Reported measurements

## VC (293 to 1273 K)
Experimental results
linear thermal expansion coefficient: 6.25 10⁻⁶/K

## Ge (299 K)
Experimental results
linear thermal expansion coefficient: 5.83 10⁻⁶/K